composition, source, unit cell
"Co9S8 (Fm-3m, cobalt pentlandite)", experimental, a = 9.973 Å
"Fe (Fm-3m, γ (fcc), 1184 K)", experimental, a = 3.646 Å
Ho2S3 (δ), experimental, a = 17.452 Å
PbNiO3 (orthorhombic perovskite), experimental, "a = 5.358 Å, b = 5.463 Å, c = 7.705 Å"
"Nb0.2Ti0.8 (orthorhombic, water-quenched)", experimental, "a = 3.13 Å, b = 4.87 Å, c = 4.64 Å"
Rh2Be17 (Ru2Be17 type), experimental, "a = 4.19 Å, c = 10.88 Å"
"Zr0.92Y0.16O2.08 (fluorite, ZrO2-Y2O3 92:8)", experimental, a = 5.14 Å
"Pd2As (P-62m, powder, β, Fe2P type (C22))", experimental, "a = 6.65 Å, c = 3.583 Å"
"(Zn(OH)2)3ZnSO4(H2O)3 (triclinic, I-centred cell, some disorder)", experimental, "a = 8.367 Å, b = 8.393 Å, c = 18.569 Å"
RbH (cF8), experimental, a = 6.05 Å
"NiCo2O4 (Fd-3m, spinel)", experimental, a = 8.11 Å
As2S3 (orpiment), experimental, "a = 11.48 Å, b = 9.58 Å, c = 4.23 Å"
"YbPtSb (F-43m, half-Heusler MgAgAs type)", experimental, a = 6.47 Å
Li2Te (antifluorite), experimental, a = 6.517 Å
Cu5As2 (koutekite), experimental, "a = 11.54 Å, c = 14.36 Å"
"Na3AlF6 (powder, monoclinic, precipitated at Na:Al:F = 3:1:6)", experimental, "a = 5.416 Å, b = 5.573 Å, c = 7.759 Å"